Measured properties

compound & method & heat of adsorption [kcal/mol] \\
\hline
Cr2O3 (van der Waals adsorption, for He, 82 to 195 K) & experiment & 0.6 \\
Cr2O3 (chemisorption, low coverage, surface pre-oxidized in oxygen, for H2, 298 K) & experiment & 72 \\
CoCl2 (zero surface coverage, for n-heptane, 323 to 353 K) & experiment & 9.56 \\
Au ((111) face, for CH4) & experiment & 3.5 \\